Measured properties

## NH4Br (solid)
Lab-measured results
formation enthalpy: -271.5 kJ/mol

## ZnBr2(H2O)2 (Immm, 298 K)
Lab-measured results
formation enthalpy: -923.9 kJ/mol

## Ca7Si12O31(H2O)3 (truscottite, 298 K)
Lab-measured results
formation enthalpy: -16855 kJ/mol

## Mn3O4 (spinel)
Lab-measured results
formation enthalpy: -1388 kJ/mol

## CuBr (cubic)
Lab-measured results
formation enthalpy: -105 kJ/mol

## Cr3C2 (298.15 K)
Lab-measured results
formation enthalpy: -69.04 kJ/mol

## Mg3Si4O10(OH)2 (talc)
Lab-measured results
formation enthalpy: -5925 kJ/mol

## BaO
Lab-measured results
formation enthalpy: -581 kJ/mol

## NdOCl (tetragonal, 298 K)
Lab-measured results
formation enthalpy: -1005.8 kJ/mol

## NH4IO4
Lab-measured results
formation enthalpy: -339 kJ/mol

## CuCl2(H2O)2 (298.15 K)
Lab-measured results
formation enthalpy: -818.3 kJ/mol

## NaAlSi2O6(H2O) (analcite, 298 K)
Lab-measured results
formation enthalpy: -3309.9 kJ/mol

## Al11Cr2 (η)
Lab-measured results
formation enthalpy: -197 kJ/mol

## Mg3Bi2
Lab-measured results
formation enthalpy: -170 kJ/mol

## Mo2C (298 K)
Lab-measured results
formation enthalpy: -49.5 kJ/mol

## LiH3(SeO3)2 (298.15 K)
Lab-measured results
formation enthalpy: -1371.7 kJ/mol

## HReO4 (298 K)
Lab-measured results
formation enthalpy: -762 kJ/mol

## Sb2O3 (298 K)
Lab-measured results
formation enthalpy: -699.2 kJ/mol

## FeS (pyrrhotite, 298 K)
Lab-measured results
formation enthalpy: -100 kJ/mol

## Na2S2O3 (monoclinic, 298 K)
Lab-measured results
formation enthalpy: -1117 kJ/mol

## SbF3(NH3)4
Lab-measured results
formation enthalpy: -1269 kJ/mol

## Na2B4O7(H2O)10 (borax, monoclinic)
Lab-measured results
formation enthalpy: -6264 kJ/mol

## TeI4 (298.15 K)
Lab-measured results
formation enthalpy: -42.16 kJ/mol

## OsO4 (298 K)
Lab-measured results
formation enthalpy: -386 kJ/mol

## NOVF6 (298 K)
Lab-measured results
formation enthalpy: -1658 kJ/mol

## LiClO4(H2O)3 (hexagonal)
Lab-measured results
formation enthalpy: -1298 kJ/mol

## Na2H2P2O7 (298 K)
Lab-measured results
formation enthalpy: -2764.8 kJ/mol

## Al2Si4O10(OH)2 (pyrophyllite, 298 K)
Lab-measured results
formation enthalpy: -5643.8 kJ/mol

## MoCl3 (monoclinic, 298 K)
Lab-measured results
formation enthalpy: -393 kJ/mol

## ZnSeO3 (β, approximate, derived from dissolution enthalpy, 298 K)
Lab-measured results
formation enthalpy: -652.7 kJ/mol

## TiC (nonstoichiometric compound, 298 K)
Lab-measured results
formation enthalpy: -183.7 kJ/mol

## TiO2 (P42/mnm, rutile)
Lab-measured results
formation enthalpy: -930 kJ/mol